Measured properties

Researchers measured Pb (rounded value, 298 K) and found that its density is 11.3 g/cm³.

Researchers measured MgF2 (sellaite) and found that its density is 3.14 g/cm³.

When KY3F10 (Fm-3m, cubic, 300 K) is measured, the density is 4.28 g/cm³.

When Mg (99.8% pure) is measured, the density is 1.74 g/cm³.

When FeI2 (hexagonal, 298 K) is measured, the density is 5.3 g/cm³.

When NaPO3 (amorphous, melt-derived metaphosphate glass) is measured, the density is 2.47 g/cm³.

Researchers measured Na2Sb2(SO4)4 (277 K) and found that its density is 3.2298 g/cm³.

When NaAlSi2O6(H2O) (analcime, specific gravity of mineral) is measured, the density is 2.27 g/cm³.

When NiSe2 (Pa-3, powder, pyrite) is measured, the density is 6.792 g/cm³.

Researchers measured As (trigonal, specific gravity of mineral) and found that its density is 5.7 g/cm³.

Researchers measured C60 (fcc) and found that its density is 1.65 g/cm³.

When KCN (given as specific gravity) is measured, the density is 1.56 g/cm³.